Experimental results

LiTaO3 (at 633 nm, r13) by measurement -> Pockels coefficient 8.4 pm/V
KH2PO4 (at 633 nm, r63, 298 K) by measurement -> Pockels coefficient 11 pm/V
K3Li2Nb5O15 (at 633 nm, r13, unclamped, nominal composition) by measurement -> Pockels coefficient 8.9 pm/V
LiNbO3 (at 633 nm, 3m, r22, unclamped) by measurement -> Pockels coefficient 7 pm/V
LiNbO3 (at 633 nm, r22 clamped, absolute value, congruent, doped 1 mol% ZrO2, 298 K) by measurement -> Pockels coefficient 3.5 pm/V
LiIO3 (at 633 nm, r51, clamped) by measurement -> Pockels coefficient 3.3 pm/V
(NH4)2Cd2(SO4)3 (at 546 nm, langbeinite, r41, unclamped) by measurement -> Pockels coefficient 0.8 pm/V
CdS (at 633 nm, hexagonal 6mm, r51) by measurement -> Pockels coefficient 1.6 pm/V
LiTaO3 (r22, clamped) by measurement -> Pockels coefficient 1 pm/V
Sr0.5Ba0.5Nb2O6 (film, at 540 nm, effective coefficient, about r33 - r13) by measurement -> Pockels coefficient 75 pm/V
ZnTe (at 616 nm, r41, unclamped) by measurement -> Pockels coefficient 4.27 pm/V
Ba0.8Na0.4Nb2O6 (at 633 nm, orthorhombic (mm2), r23, clamped) by measurement -> Pockels coefficient 8.2 pm/V
KH2PO4 (r63) by measurement -> Pockels coefficient 11 pm/V
KH2PO4 (r41 = r52) by measurement -> Pockels coefficient 8.77 pm/V
KH2PO4 (at 546 nm, tetragonal, r63) by measurement -> Pockels coefficient 10.3 pm/V
LiNbO3 (at 633 nm, 3m, r22, clamped (high frequency)) by measurement -> Pockels coefficient 3.4 pm/V